Experimental results

[lab-measured] MnO2 (orthorhombic): magnetic order = antiferromagnetic